- BeO (P63mc, wurtzite, adiabatic, 298 K): elastic constant C13 (measured) 88.48 GPa